Reported measurements

Measurements on Cr (older Pb reference scale, 80 K) yield a Seebeck coefficient of 5 μV/K.

By experiment, one obtains for Ce0.3Sc0.7Al2 (Fd-3m, polycrystal, MgCu2 type, approximate peak value of S(T), peak temperature between 100 and 220 K) a Seebeck coefficient of 33 μV/K.

Measurements on Na (Im-3m, bcc, 273 K) yield a Seebeck coefficient of -5.4 μV/K.

By experiment, one obtains for Mn1.2V1.8O4 (Fd-3m, spinel, p-type, hole concentration x per formula unit Mn(1+x)V(2-x)O4, 313 to 353 K) a Seebeck coefficient of 204 μV/K.

By experiment, one obtains for YBa2Cu3O7 (approximate value, in the basal plane, 298 K) a Seebeck coefficient of 3 μV/K.

Measurements on Co2FeSi (300 K) yield a Seebeck coefficient of -12 μV/K.

By experiment, one obtains for Pd (100 K) a Seebeck coefficient of 1.1 μV/K.

Measurements on TiO (293 K) yield a Seebeck coefficient of -5 μV/K.

By experiment, one obtains for TaB2 (298 K) a Seebeck coefficient of -2.8 μV/K.

By experiment, one obtains for Ba7.8Al14.9Si31.1 (type-I clathrate, n-type, heavily doped, carrier density of order 1e21 per cm3, along [001], 773 K) a Seebeck coefficient of -93.5 μV/K.

Measurements on Yb0.39In0.02Co2.4Fe1.6Sb12 (Im-3, polycrystal, 4e+20 carriers per cm³, filled skutterudite, p-type, carrier density from room-temperature Hall, 700 K) yield a Seebeck coefficient of 160 μV/K.

By experiment, one obtains for Bi2Te3 (film, 2.7e+19 carriers per cm³, n-type, in film plane, mixed (00l) + (1011) orientation, 298 K) a Seebeck coefficient of -153 μV/K.

By experiment, one obtains for NbGe2 (polycrystal, hot-pressed) a Seebeck coefficient of 12 μV/K.

By experiment, one obtains for Pt (1200 K) a Seebeck coefficient of -20.56 μV/K.

Measurements on Ag (173 K) yield a Seebeck coefficient of 1.02 μV/K.

By experiment, one obtains for Mo a Seebeck coefficient of 6.5 μV/K.

By experiment, one obtains for BiCuSeO (polycrystal, undoped, p-type, room-temperature carrier density 1e18 per cm3, 923 K) a Seebeck coefficient of 425 μV/K.

By experiment, one obtains for ZnO (film, 7.8e+19 carriers per cm³, Al-doped, n-type, on fused silica, 353 K) a Seebeck coefficient of -40.41 μV/K.

By experiment, one obtains for Sr0.92La0.08TiO3 (1e+21 carriers per cm³, perovskite, approximate value, La-doped n-type, 300 K) a Seebeck coefficient of -150 μV/K.

By experiment, one obtains for HfSi2 a Seebeck coefficient of 30 μV/K.

Measurements on UAsSe (P4/nmm, PbFCl type, in the basal plane, 298 K) yield a Seebeck coefficient of 17 μV/K.

Measurements on Bi2Te3 (polycrystal, 1.7e+19 carriers per cm³, p-type, 47.6 wt% Te, 293 K) yield a Seebeck coefficient of 167 μV/K.

By experiment, one obtains for InSb (7e+13 carriers per cm³, n-type, high purity, 300 K) a Seebeck coefficient of -400 μV/K.

Measurements on VO2 (metallic, rutile, along c, 348 K) yield a Seebeck coefficient of -21.2 μV/K.

Measurements on Sb yield a Seebeck coefficient of 42 μV/K.

Measurements on Zn57Mg34Er9 (icosahedral quasicrystal, 298 K) yield a Seebeck coefficient of 7 μV/K.

Measurements on Cr3C2 yield a Seebeck coefficient of -6.7 μV/K.

Measurements on NaCo2O4 (in the basal plane, 300 K) yield a Seebeck coefficient of 100 μV/K.

By experiment, one obtains for YbAgCu4 (polycrystal, peak magnitude, nanostructured, ball milled and hot pressed at 700 C, 42 K) a Seebeck coefficient of -66 μV/K.

Measurements on VO2 (high-temperature metallic, along c) yield a Seebeck coefficient of -23.1 μV/K.

By experiment, one obtains for Pb (350 K) a Seebeck coefficient of -1.136 μV/K.

Measurements on Pd (373 K) yield a Seebeck coefficient of -13.4 μV/K.